{"formula": "Mg2SiO4 (forsterite, at 1 MHz, average over directions)", "source": "experimental", "static permittivity": 7}